[lab-measured] K (standard sublimation enthalpy): cohesive energy = 90 kJ/mol